Values from experiment

In the laboratory, B2O3 (at 589 nm, B2O3-I (trigonal), along c) shows a refractive index of 1.632.

According to lab measurements, MgO (at 5350 nm, cubic) has a refractive index of 1.624.

In the laboratory, Ca(UO2)4(AsO4)2(OH)4(H2O)6 (Cmcm, at 589 nm, arsenuranylite, middle principal value) shows a refractive index of 1.761.

In the laboratory, YAlO3 (Nd-doped, along b) shows a refractive index of 1.923.

In the laboratory, CaSO4 (at 589 nm, anhydrite, average for natural mineral, middle principal value) shows a refractive index of 1.576.

In the laboratory, ZnS (at 10600 nm, 293 K) shows a refractive index of 2.19.

In the laboratory, KB5O8(H2O)4 (Aea2, at 589 nm, santite, middle principal value) shows a refractive index of 1.435.

According to lab measurements, Ba2Ce(CO3)3F (at 589 nm, least principal value) has a refractive index of 1.584.